Values from experiment

When La2Ti2O7 (ceramic, perovskite layer, textured, free permittivity, approximate, 298 K) is measured, the static permittivity is 46.
Researchers measured ZnTa2O6 (ceramic, microwave frequency) and found that its static permittivity is 38.
Researchers measured KNbO3 (orthorhombic, unclamped, along y, 298 K) and found that its static permittivity is 1000.
Researchers measured MgTa2O6 (ceramic, at microwave frequencies) and found that its static permittivity is 30.3.
When Sr2NaNb5O15 (tungsten bronze, along c) is measured, the static permittivity is 2000.
Researchers measured SiC (F-43m, 3C) and found that its static permittivity is 9.75.
Researchers measured Pb(Mg0.3333Nb0.6667)0.142Zr0.416Ti0.442O3 (ceramic, perovskite, poled ceramic, constant stress, along poling axis, along c) and found that its static permittivity is 2434.
Researchers measured ZnSe (300 K) and found that its static permittivity is 9.2.
When MgAl2O4 (Fd-3m, spinel, at 1 MHz) is measured, the static permittivity is 8.18.
Researchers measured CsF (Fm-3m, NaCl structure, 200 K) and found that its static permittivity is 7.77.
Researchers measured BaMgF4 (along a) and found that its static permittivity is 14.75.
When Na0.82Cd0.18NbO3.09 (ceramic, poled ceramic, along poling direction, 298 K) is measured, the static permittivity is 2500.